Laboratory data

LiCr0.9Fe0.1O2 (approximate) | lab-measured | Néel temperature 56 K
Tb (P63/mmc, α-cph, incommensurate order; ferromagnetic at lower temperature) | lab-measured | Néel temperature 230 K
Mn0.253Pd0.747 | lab-measured | Néel temperature 220 K
Ho (upper transition, ferromagnetic at lower temperature) | lab-measured | Néel temperature 131 K
FeS (approximate) | lab-measured | Néel temperature 597 K
FeF2 | lab-measured | Néel temperature 79 K
Sr1.9Nd1.1Mn2O7 (n=2 Ruddlesden-Popper, nominal composition, sample contains two similar n=2 phases) | lab-measured | Néel temperature 100 K
UO2 (Fm-3m, first-order transition) | lab-measured | Néel temperature 30.8 K
TbFe2Ge2 | lab-measured | Néel temperature 7.5 K
FeF3 (R-3c, rhombohedral) | lab-measured | Néel temperature 363.12 K
Ho (hexagonal) | lab-measured | Néel temperature 130 K
SrLaFeO4 (I4/mmm, K2NiF4 type) | lab-measured | Néel temperature 380 K
RbMnCl3 (doped with <1% Sm3+) | lab-measured | Néel temperature 96 K
K2CoF4 (K2NiF4 type) | lab-measured | Néel temperature 107 K
Sm | lab-measured | Néel temperature 106 K
FeCl3 (hexagonal, helimagnetic order below) | lab-measured | Néel temperature 8.83 K
PbFe0.5Nb0.5O3 (approximate) | lab-measured | Néel temperature 150 K
Na2NiAlF7 | lab-measured | Néel temperature 12 K
YbFeO3 (Pnma, orthorhombically distorted perovskite, approximate; Fe sublattice ordering, slightly canted) | lab-measured | Néel temperature 630 K
NH4MnF3 (magnetic transition seen calorimetrically) | lab-measured | Néel temperature 75.1 K
CoO | lab-measured | Néel temperature 292.2 K
CoCl2(H2O)6 | lab-measured | Néel temperature 2.275 K
Cd2Os2O7 (Fd-3m, pyrochlore, onset of k = 0 magnetic order, coincides with metal-insulator transition) | lab-measured | Néel temperature 227 K
USnTe (P4/nmm, ZrSiS type) | lab-measured | Néel temperature 68 K
RbFeCl3 (highest of three successive transitions) | lab-measured | Néel temperature 2.5 K
DyNi2B2C | lab-measured | Néel temperature 10.6 K
Cr2As | lab-measured | Néel temperature 393 K
CoBr2(H2O)2 (C2/m) | lab-measured | Néel temperature 9.5 K
DyBa2Cu3O7 (powder, Dy ordering) | lab-measured | Néel temperature 1 K
Nd (labelled special) | lab-measured | Néel temperature 19 K
PrBa2Cu4O8 (powder, Pr ordering) | lab-measured | Néel temperature 16 K
NpCo2 (polycrystal, Laves phase) | lab-measured | Néel temperature 15 K